Laboratory data

| composition | density [g/cm³], experimental |
|---|---|
| ZrSiO4 (zircon) | 4.65 |
| GeO2 (hexagonal, 298 K) | 4.228 |
| TiBe12 | 2.26 |
| PtSn (P63/mmc, niggliite, nickeline structure) | 13.18 |
| Ir (298 K) | 22.8 |
| Ag3CuS2 (I41/amd, jalpaite) | 6.82 |
| Be2BO3(OH) (hambergite, specific gravity) | 2.35 |
| Li3PO4(H2O)12 (trigonal) | 1.645 |
| TiO2 (rutile) | 4.24 |
| PrCl3(H2O)7 | 2.28 |
| Am2O3 (P-3m1, hexagonal La2O3 type) | 11.77 |
| Sn (β, 293.15 K) | 7.265 |
| Ba3GaSb3 (orthorhombic, calculated from X-ray cell) | 5.28 |
| H2O (ice, 269 K) | 0.917 |
| Mg(H2O)2(B2P2O8(OH)2)(H2O) (monoclinic, calculated from X-ray cell) | 2.298 |
| Cr2(SO4)3(H2O)18 (288 to 298 K) | 1.7 |
| Al2SiO5 (sillimanite, mineral, given as specific gravity) | 3.23 |
| Ag0.9693Mg0.0307 (298 K) | 10.236 |
| Ta (bcc) | 16.68 |
| Er (P63/mmc, hcp, 298 K) | 9.045 |
| SiO2 (amorphous, 298 K) | 2.19 |
| Th | 11.75 |
| ZnS (P63mc, wurtzite, specific gravity of mineral) | 4 |
| MoO3 (film, anodic passive film on the metal) | 4.5 |
| CoO | 6.45 |
| CsBa2I5 (P21/c, Eu-doped) | 4.8 |
| Ca(NO2)2(H2O)4 (tetragonal, 273 K) | 1.674 |
| U (Cmcm, α, theoretical (X-ray) density, 298 K) | 19.04 |
| CaSO4(H2O)0.5 (C2) | 2.7 |
| Li13Ba8GaSb12 (monoclinic, calculated from lattice parameters) | 4.852 |
| Mn3Cr2Ge3O12 (Ia-3d, garnet) | 5.197 |
| InSeBr (R-3m, CdCl2 type, experimental density, not X-ray) | 5.11 |